Measured properties

- AlN (P63mc, wurtzite, along c): piezoelectric coefficient d33 (measured) 5.1 pC/N